According to lab measurements, Al3FeSi (γ, monoclinic) has a monoclinic angle β of 132 °.
In the laboratory, Ce2(OH)4SO4(H2O)2 (powder, sample contained 28% CeO2 impurity) shows a monoclinic angle β of 90.445 °.
According to lab measurements, KY(NH2)4 has a monoclinic angle β of 120.26 °.
According to lab measurements, FePO4 (powder, monoclinic P21/n) has a monoclinic angle β of 95.81 °.
According to lab measurements, Na6Cd7S10 (monoclinic) has a monoclinic angle β of 108.48 °.
According to lab measurements, IrF5 (RhF5 type) has a monoclinic angle β of 99.8 °.
According to lab measurements, BaZnFeF7 (low-temperature, BaMnFeF7 type) has a monoclinic angle β of 94.88 °.
In the laboratory, Fe7S8 (pyrrhotite, monoclinic, smaller monoclinic cell, C2/c) shows a monoclinic angle β of 62 °.